- KPu2F9 (orthorhombic): unit cell (measured) a = 8.56 Å, b = 6.95 Å, c = 11.33 Å
- Sr3SiO5 (P4/ncc): unit cell (measured) a = 6.934 Å, c = 10.72 Å
- La3Si3Al3O12N2 (P321, powder, U-phase, nominal composition, slightly variable): unit cell (measured) a = 8.073 Å, c = 4.897 Å
- SrCsFe4As4 (P4/mmm, 1144): unit cell (measured) a = 3.91 Å, c = 13.729 Å
- Nd5Rh4Sn10 (P4/mbm, Sc5Co4Si10 type): unit cell (measured) a = 13.992 Å, c = 4.588 Å
- CsBe2(BO3)F2: unit cell (measured) a = 7.695 Å, b = 4.446 Å, c = 7.544 Å
- LiO2 (powder, LiO2 phase in ozonised Li2O2 sample): unit cell (measured) a = 5.91 Å, b = 4.94 Å, c = 4.38 Å
- Cu9.6Fe3.6Zn0.8Ge1.5As0.2S16 (P-42c, renierite): unit cell (measured) a = 10.623 Å, c = 10.551 Å
- Fe3W3C (eta-carbide): unit cell (measured) a = 11.1 Å
- HoCoSi2 (CeNiSi2 type): unit cell (measured) a = 3.932 Å, b = 16.052 Å, c = 3.894 Å
- Ce2(SO4)3(H2O)5 (B2/b setting, unique axis c, gamma 119.75 deg): unit cell (measured) a = 15.732 Å, b = 10.361 Å, c = 9.612 Å
- Eu4As2O (I4/mmm): unit cell (measured) a = 4.792 Å, c = 16.193 Å
- ScO(OH) (γ, boehmite type): unit cell (measured) a = 3.245 Å
- EuSc2S4 (CaFe2O4 type): unit cell (measured) a = 11.632 Å, b = 13.798 Å, c = 3.838 Å
- ThCdO3 (perovskite, distorted perovskite, multiple cell): unit cell (measured) a = 8.74 Å, b = 8.74 Å, c = 8.74 Å
- MgO: unit cell (measured) a = 4.195 Å
- Cu2S (chalcocite, monoclinic): unit cell (measured) a = 15.23 Å, b = 11.88 Å, c = 13.5 Å
- CrRh2Se4 (Cr3S4 type, 298 K): unit cell (measured) c = 11.25 Å
- BiPO4 (monoclinic): unit cell (measured) a = 6.74 Å, b = 6.95 Å, c = 6.41 Å
- NiMn (P4/mmm, CuAu type, face-centred tetragonal cell): unit cell (measured) a = 3.74 Å, c = 3.52 Å
- Co (film, bct (tetragonally distorted bcc), pseudomorphic strained film on Fe(001), up to 15 A thick): unit cell (measured) a = 2.87 Å, c = 2.792 Å
- SrNiF4 (BaZnF4 type): unit cell (measured) a = 3.935 Å, b = 14.435 Å, c = 5.653 Å
- Ti0.911Mo0.089 (Im-3m, polycrystal, β (bcc), water quenched from 800 C, trace omega phase, 16.25 wt% Mo): unit cell (measured) a = 3.26 Å
- NaH2PO4(H2O)2 (orthorhombic): unit cell (measured) a = 7.233 Å, b = 11.35 Å, c = 6.621 Å